Values from experiment

CrO2 (P42/mnm, rutile, printed per Cr atom) by measurement -> saturation moment per atom 0.67 μB
Er3Fe5O12 (Ia-3d, garnet) by measurement -> saturation moment per atom 0.51 μB
MnFe0.5Cr1.5O4 (spinel) by measurement -> saturation moment per atom 0.11 μB
Fe0.945Pd0.055 (0 K) by measurement -> saturation moment per atom 2.19 μB